composition & method & refractive index \\
\hline
CdS (at 10600 nm, hexagonal, in the basal plane) & experiment & 2.2 \\
Al2O3 (at 434.1 nm, sapphire, in the basal plane) & experiment & 1.8 \\
Na2CO3 (at 589 nm, middle principal value) & experiment & 1.5 \\
K2H(IO3)2Cl (at 1060 nm, along b, 298 K) & experiment & 1.8 \\
ZrO2 (film, at 260 nm, monoclinic, polycrystalline film, average index) & experiment & 2.3 \\
Be3Al2Si6O18 (at 589 nm, beryl, emerald variety, in the basal plane) & experiment & 1.6 \\
Na2B4O7(H2O)10 (C2/c, at 589 nm, borax, least principal value) & experiment & 1.4 \\
K3Fe(CN)6 (monoclinic, anisotropic crystal) & experiment & 1.6 \\
(NH4)2SiF6 (at 589 nm, bararite, hexagonal, in the basal plane) & experiment & 1.4 \\
Na3PO4 (at 589 nm, least principal value) & experiment & 1.5 \\
Ca4Mn4(SiO4)5(H2O)4 (at 589 nm, orientite, greatest principal value) & experiment & 1.8 \\
TiO2 (film, at 450 nm, substrate at 250 C) & experiment & 2.5 \\